OsBe2 has no bandgap: it is a metal. OsMo is a metal, with no bandgap.